Measured properties

| compound | work function [eV], lab-measured |
|---|---|
| SrB6 (extrapolated to 0 K; increases linearly with temperature) | 2.7 |
| W (thermionic electron source) | 4.5 |